[measured] Mn1.005CoGe0.995 (powder, TiNiSi type, 298 K): unit cell = a = 5.953 Å, b = 3.829 Å, c = 7.056 Å
[measured] InN (F-43m, zincblende): unit cell = a = 4.974 Å
[measured] TiO2 (brookite, 298 K): unit cell = a = 9.25 Å
[measured] GaSe (P63mc, δ): unit cell = a = 3.755 Å, c = 31.99 Å
[measured] Be (P63/mmc, hcp, along c): unit cell = c = 3.584 Å
[measured] TiBr3 (R-3, α): unit cell = a = 6.478 Å, c = 18.632 Å
[measured] CdAl2Se4 (Fd-3m, spinel, phase made at 4.5 GPa and 400 C): unit cell = a = 10.77 Å
[measured] SnS2: unit cell = a = 3.646 Å, c = 5.88 Å
[measured] Ba(Cd0.5Re0.5)O3 ((NH4)3FeF6 type): unit cell = a = 8.322 Å
[measured] KTaO3 (Pm-3m, cubic perovskite): unit cell = a = 3.98 Å
[measured] Dy (P63/mmc, hcp, 300 K): unit cell = a = 3.596 Å, c = 5.649 Å
[measured] Fe3O4 (Fd-3m, magnetite, natural crystal, near end-member composition): unit cell = a = 8.395 Å
[measured] U (α): unit cell = a = 2.853 Å, b = 5.865 Å, c = 4.955 Å
[measured] Na3PO4(H2O)12 (P3c1): unit cell = c = 12.66 Å
[measured] Np (α, orthorhombic, 293 K): unit cell = a = 6.663 Å, b = 4.723 Å, c = 4.887 Å
[measured] Y6MnSi2S14 (hexagonal): unit cell = a = 9.85 Å, c = 5.63 Å
[measured] Ba2Mo6Se6 (P63/m): unit cell = a = 9.07 Å, c = 4.31 Å
[measured] Sr9N2Sn3 (Fm-3m, inverse perovskite, 2x2x2 supercell, nitrogen-deficient, partially ordered nitrogen): unit cell = a = 10.46 Å
[measured] Al5Ni2Zr (tetragonal): unit cell = a = 4.01 Å
[measured] ZrIr (Pm-3m, B2): unit cell = a = 3.318 Å
[measured] Ca(UO2)3(CO3)(OH)6(H2O)3 (urancalcarite): unit cell = a = 15.42 Å, b = 16.08 Å, c = 6.97 Å
[measured] La (polycrystal, double c.p.h., 293 K): unit cell = a = 3.771 Å, c = 12.13 Å
[measured] NaB15 (orthorhombic): unit cell = a = 10.298 Å, b = 8.415 Å, c = 5.847 Å
[measured] PrPt2 (Fd-3m, C15 Cu2Mg type): unit cell = a = 7.709 Å
[measured] Zn2SnO4 (Fd-3m, spinel): unit cell = a = 8.627 Å
[measured] KNbO3 (cubic perovskite): unit cell = a = 4.007 Å
[measured] Mn2Sn (P63/mmc, filled NiAs (B8) type, Mn-saturated at 475 C): unit cell = a = 4.385 Å, c = 5.504 Å
[measured] Ba3Zn0.1Co0.9NbTaO9 (ceramic, perovskite, hexagonal cell): unit cell = a = 5.775 Å, c = 7.087 Å
[measured] SnS (synthetic): unit cell = a = 3.98 Å, b = 4.33 Å, c = 11.18 Å
[measured] CoSe1.90 (Pa-3, pyrite): unit cell = a = 5.861 Å
[measured] Al12(SO4)5(OH)26(H2O)20 (zaherite): unit cell = a = 18.475 Å, b = 19.454 Å, c = 3.771 Å
[measured] CsNd2Ti2TaO10 (P4/mmm, Dion-Jacobson): unit cell = a = 3.832 Å, c = 15.276 Å